Values from experiment

AgSbSe2 (Fm-3m, film, NaCl structure, approximate value, p-type, thermally evaporated) | experimental | optical gap 1.0 eV
TiO2 (P42/mnm, rutile, approximate) | experimental | optical gap 3.0 eV
Zn0.5Mg0.5Ga2O4 (Fd-3m, spinel, direct, from α² extrapolation, optical absorption, 298 K) | experimental | optical gap 4.8 eV
Zn0.97Cr0.02In0.01O (film, nominal 2% Cr, 1% In codoping, direct, Tauc plot) | experimental | optical gap 3.2 eV
AgGaGe4Se10 (150 K) | experimental | optical gap 2.4 eV
Ge2Sb2Te5 (film, crystalline phase, optical absorption) | experimental | optical gap 0.5 eV
Si (mostly optical values, may exceed electronic gap) | experimental | optical gap 1.1 eV
EuS (Fm-3m, rock-salt, 300 K) | experimental | optical gap 1.6 eV
As2S3 (amorphous, film, spin-coated, UV photo-annealed 3 h, As-rich by EDX, Tauc plot) | experimental | optical gap 2.3 eV
ZnO (film, wurtzite, Ga-doped (GZO), sputtered at 473 K on polyimide) | experimental | optical gap 3.6 eV
InSb (maximum slope of absorption edge, intrinsic, optical transmission, 298 K) | experimental | optical gap 0.2 eV
GaSb (extrapolated intrinsic absorption edge, infrared absorption, 290 K) | experimental | optical gap 0.7 eV
Li2CdGeS4 (Pmn21, diffuse-reflectance spectroscopy) | experimental | optical gap 3.1 eV
MoO3 (direct edge, optical spectra) | experimental | optical gap 3.0 eV
CdS (film, cubic, chemical bath film, CdCl2-coated and annealed in N2 at 380 C, UV-visible transmission) | experimental | optical gap 2.3 eV
YBa2Cu3O6 (film, epitaxial single-crystal film on MgO, optical transmittance, in the basal plane, 298 K) | experimental | optical gap 1.5 eV
CuInTe2 (direct, n-type, In-annealed, optical absorption, 298 K) | experimental | optical gap 1.0 eV
CsZnYSe3 ((010) face, orthorhombic) | experimental | optical gap 2.4 eV
ZnCr2Se4 (Fd-3m, spinel, optical measurement) | experimental | optical gap 1.3 eV
TiO2 (film, polycrystalline sputtered film, rutile and anatase, optical absorption edge) | experimental | optical gap 3.4 eV
ZnRh2O4 (amorphous, X-ray amorphous; reported as band gap) | experimental | optical gap 2.1 eV
InSb (300 K) | experimental | optical gap 0.2 eV
ZnSe (cubic, photoconductivity peak at absorption edge, undoped, photoconductivity spectral response, 300 K) | experimental | optical gap 2.7 eV
K3Sb (Fm-3m, cubic, BiF3 type, 300 K) | experimental | optical gap 1.4 eV